compound	optical gap (experimental) [eV]
CeRu4As12 (Im-3, filled skutterudite, optical)	0.1
Ba0.7Sr0.3TiO3 (film, direct allowed, annealed at 750 C, on SiO2/Si, Tauc plot)	4.0
Cu0.98In0.73Ga0.25Se2.03 (I-42d, film, chalcopyrite, pulse electrodeposited, annealed; composition from EDS, Tauc plot)	1.3
SnO2 (direct)	3.7
NiO	4.3
V2O5 (film, spray pyrolysis, lowest substrate temperature)	2.5
Sb2Se3 (film, electrodeposited, annealed in nitrogen, UV-visible absorption)	1.2
Cu3AsSe4 (optical, 300 K)	0.9
TiO2 (I41/amd, film, anatase, undoped, spray-deposited, Tauc plot)	3.5
As2Se3 (amorphous, approximate)	1.8
Si (amorphous, film, hydrogenated (a-Si:H), plasma-deposited at 250 C, optical transmission)	1.9
ZrS3 (ZrSe3 type, indirect exciton gap, E parallel to b, optical absorption, along b)	2.1
Ag0.22In0.22Zn1.56S2 (powder, ZnS-AgInS2 solid solution photocatalyst, diffuse reflectance)	2.3
TiO2 (I41/amd, powder, anatase, doped with 0.5% V, diffuse reflectance)	2.9
InAs0.06Sb0.94 (film, epilayer on GaAs, residual strain, optical absorption fit, 298 K)	0.1
GaN (film, resonance energy of GaN buffer layer under InGaN, not strain-corrected, photoreflectance, 298 K)	3.4
ZrO2 (film, monoclinic, calcined at 550 °C)	5.0
Si (intrinsic absorption edge, 298 K)	1.2
GaAs (cubic, fundamental absorption edge, photoacoustic spectroscopy)	1.4
Si (amorphous, film, glow-discharge deposited, undoped, approximate)	1.6
In2O3 (film, 7.4e+20 carriers per cm³, oxygen-deficient InxOy doped with 2 at.% Sn, spray-deposited)	3.9
Sn0.966Mg0.034O2 (P42/mnm, film, rutile, sputtered, annealed at 500 °C in air, nominal oxygen content, Tauc plot)	4.1
Y2O3 (film, cubic, optical absorption)	5.8
ZrO2 (film, anhydrous inner layer of passive film on Zr-4 alloy, photocurrent spectroscopy)	4.3
As2SeTe2 (amorphous, absorption gap extrapolated to 0 K)	1.2
ZrO2 (approximate literature value)	5.0
Si (amorphous, film, hydrogenated)	1.8
CdSb (p-type as grown, 300 K)	0.5
ZnSiP2 (80 K)	2.3
CdS (film, predominantly hexagonal, chemical bath deposited, as grown, Cd-rich with hydroxide, fine-grained, electrolyte photocurrent spectroscopy)	2.4
Nd0.85K0.15MnO3 (film, direct allowed transition fit, 618 nm thick film, optical transmission)	1.6
SnO2 (film, sputtered in 2% O2/Ar, substrate at 500 C, Tauc plot)	3.9